Values from experiment

| composition | Debye temperature [K], experimental |
|---|---|
| Ba8Al16Ge30 (clathrate, Czochralski-grown, diffraction) | 291 |
| GdNi (Cmcm, CrB type, Debye fit above the Curie point, corrected for 5 at.% oxide, calorimetric) | 205 |